Reported measurements

composition, source, unit cell
RbCuAlF6 (CsAgFeF6 type), experimental, "a = 6.86 Å, b = 7.08 Å, c = 9.98 Å"
Pb9Sb10S23ClO0.5 (pillaite), experimental, c = 21.91 Å
NaFe3S5(H2O)2 (coyoteite), experimental, "a = 7.41 Å, b = 9.88 Å, c = 6.44 Å"
Bi2Sr2CuO6 (Bi2201), experimental, c = 24.61 Å
Cu3AsS4, experimental, a = 6.43 Å
BaMnO4, experimental, "a = 9.06 Å, b = 5.47 Å, c = 7.3 Å"
"AlSr2Ca4Cu5O13 (tetragonal, oxygen content 13+delta)", experimental, "a = 3.85 Å, c = 20.87 Å"
PdSn2 (tetragonal polyfluorite type), experimental, "a = 6.55 Å, c = 24.57 Å"
"UBi2 (P4/nmm, Fe2As type)", experimental, "a = 4.45 Å, c = 8.92 Å"
"Na7Zr6F31 (R-3, hexagonal)", experimental, "a = 13.81 Å, c = 9.43 Å"
HgAl2Se4 (defect chalcopyrite), experimental, a = 5.71 Å
"MnO (rock-salt, doubled magnetic cell, 32 formula units, 80 K)", experimental, a = 8.85 Å
"Ba3La6(SiO4)6 (P63/m, apatite, Eu2+-doped phosphor host)", experimental, "a = 9.77 Å, c = 7.31 Å"
Pb2MnTeO6 (ordered perovskite superstructure), experimental, a = 8.06 Å
"Na0.43K0.65Mg2.23Ca0.65Sr0.09Ba0.07Fe0.09Al6.80Si29.05O72(H2O)18.99 (ferrierite, natural sample, analysed composition)", experimental, "a = 19.22 Å, b = 14.15 Å, c = 7.54 Å"
"EuS (Fm-3m, cubic, 298.15 K)", experimental, a = 5.97 Å
"CaAl2Si2O8 (orthorhombic, 298 K)", experimental, "a = 8.22 Å, b = 8.6 Å, c = 4.83 Å"
"Yb0.89Fe4Sb12 (Im-3, filled skutterudite)", experimental, a = 9.15 Å
CuAsSe, experimental, "a = 11.75 Å, b = 6.79 Å, c = 19.21 Å"
NH4MnCrF6 (NH4MnFeF6 type), experimental, "a = 7.81 Å, b = 12.76 Å, c = 10.5 Å"
"IrB (P-6m2, WC type)", experimental, "a = 2.81 Å, c = 2.82 Å"
"Sb2O3 (Fd-3m, senarmontite)", experimental, a = 11.14 Å
(NH4)2Cd2(SO4)3 (cubic), experimental, a = 10.36 Å
"Cu2ZnSnS4 (I-4, kesterite, 300 K)", experimental, "a = 5.43 Å, c = 10.85 Å"